- B4C (congruent, 18.5 at.% C): melting point (experimental) 2450 °C
- LaCuSe2 (incongruent, peritectic): melting point (experimental) 1240 °C